Experimental results

[experimental] Nb (polycrystal, 78.2 K): resistivity = 3 μΩ cm
[experimental] Ni (293 K): resistivity = 7.41 μΩ cm